Reported measurements

| formula | formation enthalpy [kcal/mol], experimental |
|---|---|
| PI3 (relative to white phosphorus, 298 K) | -11 |
| Ba3P2 (298 K) | -118 |
| NpBr4 (298 K) | -184 |
| Ag3Hg4 | -0.7 |
| UO2 (298 K) | -270 |
| NaCNS (298 K) | -42 |
| Ca2B2O5 (298 K) | -652 |
| FeS (298 K) | -23 |